compound & method & zone-centre TO phonon [cm⁻¹] \\
\hline
BeO (P63mc, wurtzite (bromellite), A1) & experiment & 682 \\
Si (bulk silicon, first-order Raman line, 300 K) & experiment & 521.1 \\
NaF (300 K) & experiment & 246.2 \\
KF (Fm-3m, NaCl type) & experiment & 190 \\
Ge (Fd-3m, diamond, degenerate with LO, 298 K) & experiment & 303 \\
PbTe (temperature not stated; quoted for analysis of 6 K experiments) & experiment & 20 \\
LiF (Fm-3m, film, NaCl structure, 90 K) & experiment & 316 \\
MgO (300 K) & experiment & 393 \\
Si (diamond, zone-centre optical phonon, LO-TO degenerate, zero pressure, 298 K) & experiment & 519.5 \\
ZnO (P63mc, wurtzite, E1, in the basal plane, 298 K) & experiment & 407 \\
CsI (Pm-3m, film, CsCl structure, 200 K) & experiment & 64 \\
CdS (hexagonal) & experiment & 241 \\